When Mn5Si3 is measured, the density is 5.985 g/cm³.

Researchers measured Cu2HgSnS4 (tetragonal, directly measured, not X-ray) and found that its density is 5.56 g/cm³.

When BaTiO3 (cubic, above 393 K) is measured, the density is 6.017 g/cm³.

When SrCl2 (given as specific gravity) is measured, the density is 3.05 g/cm³.

When Se (native selenium, trigonal) is measured, the density is 4.8 g/cm³.

Researchers measured As2O3 (Fd-3m, arsenolite, X-ray density, 298 K) and found that its density is 3.87 g/cm³.

Researchers measured NH4Sm(SO4)2(H2O)4 (298 K) and found that its density is 2.67 g/cm³.

When Ca(AsO3OH)(H2O) (Pbcn, haidingerite, calculated from X-ray cell) is measured, the density is 2.971 g/cm³.